Laboratory data

formula	monoclinic angle β (lab-measured) [°]
K2Sn2S8 (monoclinic)	107.82
NaAlAs2O7 (monoclinic)	107.51
Mn2(PO4)F (triplite)	107.09
Lu2Si2O7 (thortveitite type, monoclinic)	101.95
Mn2As2O7 (powder, thortveitite type)	102.76
Li2MnSnS4 (β, monoclinic)	89.98
Cr(HP2O7)(NH3)4(H2O)2	93.39
MgDySi2O5N (diopside type pyroxene)	105.67